Q: What spin-orbit splitting of the valence band has been measured for Ge (Fd-3m, diamond)?
A: 0.3 eV.

Q: What spin-orbit splitting of the valence band has been measured for CdS (P63mc, wurtzite, 298 K)?
A: 0.062 eV.

Q: What spin-orbit splitting of the valence band has been measured for CdGeP2 (I-42d, 300 K)?
A: 0.11 eV.

Q: What spin-orbit splitting of the valence band has been measured for InAs (zinc blende)?
A: 0.43 eV.

Q: What spin-orbit splitting of the valence band has been measured for AlSb (F-43m, zincblende)?
A: 0.68 eV.

Task: give the experimental result for Ge (209 K).
Answer: spin-orbit splitting of the valence band 0.3 eV

Q: What spin-orbit splitting of the valence band has been measured for CdSnAs2 (I-42d, chalcopyrite, from observed transition splittings, crystal field separated)?
A: 0.48 eV.

Task: give the experimental result for GaSb (F-43m, zincblende).
Answer: spin-orbit splitting of the valence band 0.8 eV

Q: What spin-orbit splitting of the valence band has been measured for ZnTe (low temperature)?
A: 0.97 eV.

Task: give the experimental result for InAs (F-43m, zincblende).
Answer: spin-orbit splitting of the valence band 0.39 eV

Q: What spin-orbit splitting of the valence band has been measured for ZnSe (F-43m, zincblende, low temperature)?
A: 0.43 eV.

Task: give the experimental result for GaP (zincblende, 300 K).
Answer: spin-orbit splitting of the valence band 0.08 eV